Measured properties

[measured] KNbO2F (Pm-3m, cubic perovskite): unit cell = a = 4.006 Å
[measured] KNa3Mg4Si12O30 (P6/mcc, eifelite): unit cell = a = 10.14 Å, c = 14.22 Å